Task: give the experimental result for CaLaBaCu2.94Fe0.06O7 (P4/mmm, doublet F/C, Fe at Cu(2) site, for Fe, 298 K).
Answer: quadrupole splitting 0.51 mm/s

Task: give the experimental result for Fe3(PO4)2(OH)3(H2O)5 (ferristrunzite, Fe3+, 72% area, natural mineral, for Fe, 298 K).
Answer: quadrupole splitting 0.76 mm/s

Q: What quadrupole splitting has been measured for Fe6(OH)12CO3(H2O)3 (carbonate green rust, Fe(III) doublet D3, for Fe, 298 K)?
A: 0.4 mm/s.

Q: What quadrupole splitting has been measured for LiSn (2m site, for Sn, 298 K)?
A: 0.41 mm/s.

Task: give the experimental result for FeSi (ε, for Fe).
Answer: quadrupole splitting 0.51 mm/s

Task: give the experimental result for GdCo3FeB (2c site, for Fe, 298 K).
Answer: quadrupole splitting 0.895 mm/s

Q: What quadrupole splitting has been measured for Fe6(OH)12SO4 (green rust GR2, Fe(II) doublet D1, for Fe, 78 K)?
A: 2.88 mm/s.

Task: give the experimental result for Fe2(PO4)O (α, Fe(II) site, magnetically ordered state, for Fe, 100 K).
Answer: quadrupole splitting 2.797 mm/s

Task: give the experimental result for Fe8(OH)16CO3 (green rust GR1, Fe(II) doublet D1, for Fe, 78 K).
Answer: quadrupole splitting 2.97 mm/s

Task: give the experimental result for MnTiO3 (II, dilute Fe probe, for Fe, 4.2 K).
Answer: quadrupole splitting 1.9 mm/s

Task: give the experimental result for FeSn (for Fe, 395 K).
Answer: quadrupole splitting 0.54 mm/s

Task: give the experimental result for KFeS2 (Fe3+, for Fe).
Answer: quadrupole splitting 0.52 mm/s